RbHg
Band gap: 0 eV

Rb0.25WO3
Band gap: 0 eV